Values from experiment

compound & method & shear modulus [GPa] \\
\hline
Pd (cast) & experiment & 51.1 \\
Tb (P63/mmc, α, close-packed hexagonal, 300 K) & experiment & 22.1 \\
Al2O3 (polycrystal, trigonal, isotropic average from single-crystal data, 293 K) & experiment & 163 \\
Cu (291 K) & experiment & 45 \\
Cu (polycrystal, tough pitch copper) & experiment & 48.28 \\
In (face-centred tetragonal) & experiment & 3.73 \\
SiC (ceramic, alpha, sintered, >98 wt% SiC, bulk density 3.14-3.18 g/cm3, 298 K) & experiment & 178 \\
Bi12GeO20 & experiment & 32 \\
NdPO4 (monazite) & experiment & 61 \\
Ta4AlC3 (β) & experiment & 132 \\
KAl3Si3O10(OH)2 (muscovite) & experiment & 30.9 \\
NaI (Fm-3m, rock salt, Hill average of single-crystal constants, 295 K) & experiment & 8.6 \\
Ni (polycrystal, soft, 293 K) & experiment & 75.8 \\
Cr (293 K) & experiment & 115.5 \\
Cu0.706Zn0.294 (annealed, 298 K) & experiment & 37 \\
Al2O3 (polycrystal, Lucalox, 298 K) & experiment & 162.3 \\